- MgSO4(H2O)7 (epsomite): unit cell (experimental) a = 11.85 Å, b = 12 Å, c = 6.86 Å